Values from experiment

Researchers measured In0.53Ga0.47As (F-43m, zincblende) and found that its hole mobility is 300 cm²/(V s).
Researchers measured Ge (drift, 300 K) and found that its hole mobility is 1900 cm²/(V s).
When CuInSe2 (I-42d, chalcopyrite, lattice mobility) is measured, the hole mobility is 200 cm²/(V s).
Researchers measured InP (impurity-free, nondegenerate, Hall, 300 K) and found that its hole mobility is 150 cm²/(V s).